## PbAl2S4 (tetragonal)
Measured results
density: 4.05 g/cm³

## Ce2O3 (P-3m1, D5_2 type, trigonal)
Measured results
density: 6.86 g/cm³

## GeSSe (β, phase obtained by shock compression)
Measured results
density: 3.6 g/cm³

## SiF4 (I-43m)
Measured results
density: 2.18 g/cm³

## Mg(OH)2 (given as specific gravity)
Measured results
density: 2.36 g/cm³

## ThB4 (tetragonal, theoretical density)
Measured results
density: 8.43 g/cm³

## HgAl2Se4 (Fd-3m, spinel, metastable high-pressure phase)
Measured results
density: 6.06 g/cm³

## ZnTe (cubic, 298 K)
Measured results
density: 5.641 g/cm³

## ZrO2 (ceramic, partially stabilised, >97% pure)
Measured results
density: 6.05 g/cm³

## FeAsS (P21/c, arsenopyrite, natural mineral)
Measured results
density: 6.07 g/cm³

## K3Fe(CN)6 (monoclinic, 298 K)
Measured results
density: 1.85 g/cm³

## SiO (film, evaporated; depends on deposition conditions, 298 K)
Measured results
density: 2.15 g/cm³

## Al2(PO4)F2(OH)(H2O)7 (fluellite, orthorhombic, calculated from X-ray cell)
Measured results
density: 2.16 g/cm³

## Hg3S2Cl2 (I213, corderoite, from X-ray cell)
Measured results
density: 6.827 g/cm³

## Mg2(B6O7(OH)6)2(H2O)9 (P21/c, admontite, calculated from X-ray cell)
Measured results
density: 1.875 g/cm³

## O2 (solid, 50 K)
Measured results
density: 1.366 g/cm³

## Bi0.95Tm0.05FeO3 (ceramic, rhombohedral perovskite, X-ray density, nominal composition)
Measured results
density: 8.35 g/cm³

## FeO(OH) (goethite (α), specific gravity of mineral)
Measured results
density: 4.37 g/cm³

## MoP
Measured results
density: 7.34 g/cm³

## KAlSi3O8 (potassium feldspar)
Measured results
density: 2.56 g/cm³

## Pb6Sn2FeSb2S14 (potosiite, calculated from cell)
Measured results
density: 6.2 g/cm³

## KAlSiO4 (kaliophilite (synthetic), 298 K)
Measured results
density: 2.641 g/cm³

## Si3N4 (α, whiskers)
Measured results
density: 3.18 g/cm³

## NH4Cl (cubic, 298 K)
Measured results
density: 1.519 g/cm³

## La2S3 (given as specific gravity)
Measured results
density: 4.91 g/cm³

## Pu (ε, bcc, high-temperature phase)
Measured results
density: 16.51 g/cm³

## PS(NH2)3 (amorphous)
Measured results
density: 1.71 g/cm³

## ZnAl2O4 (gahnite, 298 K)
Measured results
density: 4.62 g/cm³

## Ta2C
Measured results
density: 15.04 g/cm³

## Ag8GeTe6 (γ, cubic)
Measured results
density: 7.304 g/cm³

## Li(N2H5)SO4 (Pna21, orthorhombic)
Measured results
density: 1.96 g/cm³

## Na2B4O7(H2O)10 (borax, 298 K)
Measured results
density: 1.715 g/cm³